Values from experiment

Q: What saturation magnetostriction has been measured for TbCo0.4Fe1.6 (Fd-3m, polycrystal, MgCu2 type, 298 K)?
A: 1490 10⁻⁶.

Q: What saturation magnetostriction has been measured for Fe80Cr3B17 (amorphous, melt-spun metallic glass, 298 K)?
A: 19 10⁻⁶.

Task: give the experimental result for Fe (Im-3m, polycrystal, bcc, 298 K).
Answer: saturation magnetostriction -4 10⁻⁶

Q: What saturation magnetostriction has been measured for Fe29Ni49P14B6Si2 (amorphous)?
A: 5 10⁻⁶.

Task: give the experimental result for Ni (Fm-3m, fcc, along [100], 298 K).
Answer: saturation magnetostriction -46 10⁻⁶

Q: What saturation magnetostriction has been measured for Co0.499Ni0.501 (polycrystal)?
A: 19 10⁻⁶.

Q: What saturation magnetostriction has been measured for Fe69Cr10Si10B11 (amorphous, melt-quenched ribbon, 298 K)?
A: 6.7 10⁻⁶.

Q: What saturation magnetostriction has been measured for Mn1.04Zn0.22Fe1.82O4 (spinel, along [100])?
A: -22 10⁻⁶.

Q: What saturation magnetostriction has been measured for Ni95.6Co0.8W3.35 (polycrystal, 90 K)?
A: -18 10⁻⁶.

Task: give the experimental result for Fe0.81Ga0.19 (polycrystal, A2, suction-cast rod, along rod axis).
Answer: saturation magnetostriction 50 10⁻⁶

Task: give the experimental result for Ni0.78Fe0.22 (approximate composition, typical value, along [111]).
Answer: saturation magnetostriction 2 10⁻⁶

Task: give the experimental result for Co0.8Fe2.2O4 (Fd-3m, spinel, along [111], 293 K).
Answer: saturation magnetostriction 120 10⁻⁶